Researchers measured Cu5FeS4 (bornite, mineral, specific gravity) and found that its density is 5.07 g/cm³. Researchers measured N3P3Cl4Br2 (Pnma, directly measured density) and found that its density is 2.44 g/cm³. Researchers measured Mg3Si4O10(OH)2 (talc, pigment, specific gravity) and found that its density is 2.77 g/cm³. Researchers measured Fe (Armco iron, commercial purity) and found that its density is 7.87 g/cm³. When Cu (polycrystal, electrodeposited, fluoborate bath, fibrous structure) is measured, the density is 8.926 g/cm³. Researchers measured Gd6Si2.5S14 (Dy6Ge2.5S14 type, X-ray density) and found that its density is 5.04 g/cm³. Researchers measured Ga2Te5 (I4/m) and found that its density is 5.85 g/cm³. When UCu5 is measured, the density is 10.6 g/cm³. Researchers measured RbI (Fm-3m, NaCl structure) and found that its density is 3.564 g/cm³. When Na4Al3Si3O12Cl (sodalite) is measured, the density is 2.2 g/cm³. Researchers measured Mg2SiO4 (forsterite) and found that its density is 3.22 g/cm³. When S (Fddd, orthorhombic) is measured, the density is 2.1 g/cm³. Researchers measured LiBrO3 (298 K) and found that its density is 3.62 g/cm³. When Ag2SO4 is measured, the density is 5.4 g/cm³. Researchers measured CaDy2Te4 (CaHo2Se4 type, rhombohedral) and found that its density is 6.08 g/cm³. Researchers measured Be3N2 (cubic) and found that its density is 2.71 g/cm³.